{"formula": "Au (film, at 220 nm, freshly evaporated mirror coating)", "source": "measured", "reflectance [%]": 27.5}
{"formula": "CaTiSiO5 (at 600 nm, titanite, mean, unpolarised light, polished section)", "source": "measured", "reflectance [%]": 10.1}